Laboratory data

Researchers measured Ta (at normal volume (V/V0 = 1)) and found that its Grüneisen parameter is 1.7. Researchers measured NaCl (from measured expansion, compressibility, heat capacity, 298 K) and found that its Grüneisen parameter is 1.6. When Mg2SiO4 (300 K) is measured, the Grüneisen parameter is 1.3. Researchers measured Sr and found that its Grüneisen parameter is 0.93. Researchers measured MgO (Fm-3m, rock salt, 293 K) and found that its Grüneisen parameter is 1.5. When Ni (heat capacity taken from Debye model, 298 K) is measured, the Grüneisen parameter is 2.1. When LiI (Fm-3m, rock salt, thermodynamic, 295 K) is measured, the Grüneisen parameter is 2.3. Researchers measured Si (thermal Grüneisen parameter) and found that its Grüneisen parameter is 0.46. Researchers measured CsBr (Pm-3m, CsCl type, 298 K) and found that its Grüneisen parameter is 2. When Cu (173 K) is measured, the Grüneisen parameter is 2.1. When Nb is measured, the Grüneisen parameter is 1.6. Researchers measured YBa2Cu3O7 (average value) and found that its Grüneisen parameter is 3.1.